Measured properties

## YBa2Cu3O6 (film, epitaxial single-crystal film on MgO, optical transmittance, in the basal plane, 298 K)
Experimental results
optical gap: 1.5 eV

## InP (optical, 300 K)
Experimental results
optical gap: 1.26 eV

## ZnO (film, direct; SILAR film annealed at 450 C in 2.5 litre/min oxygen, UV-VIS absorbance Tauc plot, 298 K)
Experimental results
optical gap: 3.21 eV

## Ni0.5Zn0.5Fe2O4 (ceramic, direct, sintered at 700 C)
Experimental results
optical gap: 2.02 eV

## ZnO (powder, microparticle powder, approximate value, same before and after laser melting, diffuse reflectance)
Experimental results
optical gap: 3.23 eV

## TiO2 (I41/amd, powder, anatase, after UV irradiation, diffuse reflectance)
Experimental results
optical gap: 3.29 eV

## SrCuO2 (charge-transfer gap)
Experimental results
optical gap: 1.8 eV

## ZnO (film, 5% Al doped, transmittance fit)
Experimental results
optical gap: 3.32 eV

## ZnO (film, F-doped, 3 at.% F in spray solution)
Experimental results
optical gap: 3.34 eV

## Bi2O3 (film, polycrystalline film, optical absorption, 300 K)
Experimental results
optical gap: 2.85 eV

## CuInS2 (300 K)
Experimental results
optical gap: 1.5 eV

## Si (amorphous, film, hydrogenated a-Si:H, p-type boron doped, PECVD)
Experimental results
optical gap: 1.65 eV

## Ba0.6Sr0.4TiO3 (ceramic, UV-vis absorption)
Experimental results
optical gap: 3.1 eV

## CuInSe2 (n-type, as-grown, photoacoustic absorption spectroscopy, 298 K)
Experimental results
optical gap: 1.01 eV

## Zn0.72Mn0.28Te (F-43m, zinc blende, free exciton energy, not corrected for exciton binding; zero magnetic field, reflectivity, 1.3 K)
Experimental results
optical gap: 2.59 eV

## Pb7S2Br10 (approximate value, reflectance, 298 K)
Experimental results
optical gap: 2.0 eV